In the laboratory, Al (500 K) shows a thermal conductivity of 239 W/(m K).
According to lab measurements, Sn (293 K) has a thermal conductivity of 65 W/(m K).
In the laboratory, Cu (pure, 293 K) shows a thermal conductivity of 386 W/(m K).
In the laboratory, NdB6 (ceramic, total, hot-pressed, 298 K) shows a thermal conductivity of 47 W/(m K).
According to lab measurements, Al2O3 (R-3c, α, corundum, undoped, along c) has a thermal conductivity of 33 W/(m K).
In the laboratory, Ni (173 K) shows a thermal conductivity of 114 W/(m K).
In the laboratory, Sn (white β-tin, 293 K) shows a thermal conductivity of 63 W/(m K).
In the laboratory, EuB6 (Pm-3m, CaB6 type) shows a thermal conductivity of 20 W/(m K).